According to lab measurements, GaAs (300 K) has a piezoelectric coefficient e14 of -0.16 C/m².
In the laboratory, InP (cubic) shows a piezoelectric coefficient e14 of 0.042 C/m².